formula, source, cohesive energy [kcal/mol]
"Ge (sublimation to monatomic vapour, 298 K)", lab-measured, 85
"Zr (heat of sublimation at 25 C, 298 K)", lab-measured, 146
P (standard enthalpy of atomisation), lab-measured, 79.8
Nb, lab-measured, 174.5